Reported measurements

Experiment gives C60 (film, fullerene, mobility gap, approximate; band tails extend to 1.6 eV, surface photovoltage spectroscopy) a band gap of 2.3 eV.
Experiments find that SnTe (8e+20 carriers per cm³, p-type, tunnelling, 300 K) has a band gap of 0.2 eV.
Experiments find that CuInS2 (I-42d, film, chalcopyrite, Cu/In ratio 0.99) has a band gap of 1.5 eV.
Experiments find that CoSb3 (Im-3, skutterudite, from band-model fit, Shubnikov-de Haas) has a band gap of 0.03 eV.
Experiment gives Cd0.265Hg0.735Te (2 K) a band gap of 0.2 eV.
Experiment gives CdSnAs2 (I-42d, chalcopyrite, direct, 298 K) a band gap of 0.3 eV.
Experiments find that CdTe (ZnS type, 298 K) has a band gap of 1.5 eV.
Experiments find that GaP (indirect, extrapolated to 0 K, wavelength modulation transmission, 0 K) has a band gap of 2.4 eV.
Experiment gives Gd2O3 (film, electron-beam evaporated, XPS) a band gap of 5.4 eV.
Experiments find that P (monolayer, phosphorene, direct, approximate) has a band gap of 2.0 eV.
Experiments find that Cu2CdSiS4 (orthorhombic, low-temperature modification) has a band gap of 2.5 eV.
Experiments find that NaF (Fm-3m) has a band gap of 11.5 eV.